composition & method & formation enthalpy [kJ/mol] \\
\hline
MgB4 (298 K) & experiment & -105.1 \\
FeMoO4 (298 K) & experiment & -1072 \\
Sm(OH)3 (298.15 K) & experiment & -1292 \\
HfO2 (hafnia, 298.15 K) & experiment & -1113 \\